Measured properties

Si (thick diode, with Cr) was studied experimentally, and its Schottky barrier for electrons equals 0.61 eV.
As measured, GaAs ((100) face, n-type, S at interface, with Al) is found to have a Schottky barrier for electrons of 0.52 eV.
Al0.09Ga0.91N (film, Ni/Au contact, annealed at 100 C, apparent barrier, ideality factor 2.48, with Ni) was studied experimentally, and its Schottky barrier for electrons equals 0.799 eV.
Si (thick diode, with Au) was studied experimentally, and its Schottky barrier for electrons equals 0.8 eV.
As measured, GaAs ((100) face, 1e+17 carriers per cm³, n-type, Te-doped, abrupt interface, with Al) is found to have a Schottky barrier for electrons of 0.7 eV.
As measured, SiC (P63mc, (000-1) face, 6H, n-type, C face, with Au, 300 K) is found to have a Schottky barrier for electrons of 1.19 eV.
GaAs (n-type FET channel, I-V fit with barrier replaced by V_B/n, ideality factor 2.0, tunnelling present, with Al, 81 K) was studied experimentally, and its Schottky barrier for electrons equals 0.81 eV.
As measured, CdS ((10-10) face, UHV-cleaved surface, no interlayer, with Au, 298 K) is found to have a Schottky barrier for electrons of 0.8 eV.
ZnSe (n-type; average where reported values spread, with In, 300 K) was studied experimentally, and its Schottky barrier for electrons equals 0.91 eV.
As measured, GaN (with Re) is found to have a Schottky barrier for electrons of 0.82 eV.
SiC (P63mc, 4H, n-type, with Cu, 300 K) was studied experimentally, and its Schottky barrier for electrons equals 1.8 eV.
GaAs (film, (001) face, 2e+17 carriers per cm³, n-type, (2x4) As-rich surface, no interfacial superstructure, with Al) was studied experimentally, and its Schottky barrier for electrons equals 0.83 eV.
CdS ((10-10) face, UHV-cleaved, no interlayer, with Au, 298 K) was studied experimentally, and its Schottky barrier for electrons equals 0.8 eV.
As measured, GaAs (n-type, cleaned in open air, interfacial oxide, with Ni) is found to have a Schottky barrier for electrons of 0.68 eV.
Hg0.3Cd0.7Te ((111) face, I:KI:HBr etched surface, with Ag, 293 K) was studied experimentally, and its Schottky barrier for electrons equals 0.74 eV.
CdTe (n-type, with Pd) was studied experimentally, and its Schottky barrier for electrons equals 0.74 eV.
SiC (P63mc, (0001) face, 6H, n-type, laterally homogeneous, image-force lowering not corrected, with Pt) was studied experimentally, and its Schottky barrier for electrons equals 1.3 eV.
As measured, Si (typical value, n-type, with Al) is found to have a Schottky barrier for electrons of 0.72 eV.
SiC (P63mc, 4H, mean barrier of inhomogeneous contact, annealed at 500 C, with W, 303 to 448 K) was studied experimentally, and its Schottky barrier for electrons equals 1.28 eV.
As measured, CdSe (n-type, highest reported value, with Pt, 300 K) is found to have a Schottky barrier for electrons of 0.37 eV.
GaAs (n-type, with Pt) was studied experimentally, and its Schottky barrier for electrons equals 0.98 eV.
As measured, TiO2 (film, 8 nm thin film, with Pt) is found to have a Schottky barrier for electrons of 0.73 eV.
Si (with Mn11Si19) was studied experimentally, and its Schottky barrier for electrons equals 0.72 eV.